formula	Curie temperature (lab-measured) [K]
FeV2O4 (Fd-3m, spinel)	109
Na2NiFeF7	88
La12Fe57.5As41 (approximate)	125
Gd0.56Ti0.44 (amorphous)	88